When SrB6 (extrapolated to 0 K from linear high-temperature fit) is measured, the work function is 2.67 eV.